Reported measurements

formula	unit cell (experimental)
Li (Fm-3m, β, fcc)	a = 4.379 Å
BaCe0.8Ho0.2O3 (ceramic, orthorhombic perovskite, oxygen content 3-α)	a = 8.765 Å, b = 6.191 Å, c = 6.191 Å
LiMn0.5Ti0.5O2 (LiFeO2 type (NaCl superstructure or random))	a = 4.216 Å
Re2O7	a = 15.25 Å, b = 5.48 Å, c = 12.5 Å
UO3 (δ, cubic)	a = 4.16 Å
CaTe (Fm-3m, NaCl type, 298 K)	a = 6.35 Å
YCoGa5 (P4/mmm, HoCoGa5 type)	a = 4.218 Å, c = 6.805 Å
LaCoAl4 (LaCoAl4 type)	a = 4.07 Å, b = 7.7 Å, c = 7.07 Å
Si3N4 (powder, α, 293 K)	a = 7.753 Å, c = 5.619 Å
Cr7C3 (P63mc, Ru7B3 type)	c = 4.54 Å
GaAs (cubic)	a = 5.654 Å
Pb10(SiO4)3(SO4)3F2 (apatite)	a = 9.88 Å, c = 7.41 Å
Yb2Fe3O7 (P63/mmc, (2,1)-type)	c = 28.45 Å
Ca2RuO4 (298 K)	a = 5.41 Å, b = 5.492 Å, c = 11.961 Å
Na4Al3Si9O24Cl (marialite)	a = 12.1 Å, c = 7.6 Å
BaNiO3 (powder, hexagonal)	a = 5.635 Å, c = 4.804 Å
YVO4 (I41/amd, zircon type)	a = 7.119 Å, c = 6.293 Å
MoTe2 (P63/mmc, 2H (α))	a = 3.522 Å
Tb3Co11B4 (P6/mmm, Ce3Co11B4 type, 298 K)	c = 9.823 Å
Zn0.9201Mn0.0799S (F-43m, zincblende, annealed at 750 C)	a = 5.424 Å
SrCO3 (strontianite, aragonite type)	a = 5.12 Å, b = 8.4 Å
TaO2F (Pm-3m, cubic)	a = 3.898 Å
Ca(U(UO2)2(CO3)0.7O4(OH)1.6)(H2O)1.63 (dehydrated wyartite)	a = 11.261 Å, b = 7.087 Å, c = 16.836 Å
Tl2Ba0.6Sr1.4CaCu2O8	a = 3.809 Å, c = 28.59 Å